MgCl2 (hexagonal) by measurement -> melting point 714 °C
Co5Be21 by measurement -> melting point 1270 °C
PbNd2Te4 (incongruent) by measurement -> melting point 950 °C
S (S8 molecular solid) by measurement -> melting point 119 °C